Experimental results

## PbSe (cubic, 298 K)
Measured results
band gap: 0.3 eV